Laboratory data

TiAl (Al 2p or 2p3/2 (not specified), metallic component, oxidised in air at 573-673 K, for Al) | lab-measured | core-level binding energy 72.3 eV
UO2 (4f7/2, for U) | lab-measured | core-level binding energy 380.3 eV
NdBa0.5Sr0.5Co2O5.3 (P4/mmm, tetragonal double perovskite, O 1s, lattice oxygen, for O) | lab-measured | core-level binding energy 528.3 eV
RbBr (4p, relative to vacuum, charging corrected, for Rb) | lab-measured | core-level binding energy 18.5 eV
Mo2O5 (3d5/2, for Mo) | lab-measured | core-level binding energy 231.7 eV
FeOOH (Fe 2p1/2, component in corrosion layer on steel, chloride solution, for Fe) | lab-measured | core-level binding energy 725.5 eV
Li4SiO4 (1s, crystalline, lower-energy of two peaks, for Li) | lab-measured | core-level binding energy 51.1 eV
CaO (Ca 3p, for Ca) | lab-measured | core-level binding energy 25 eV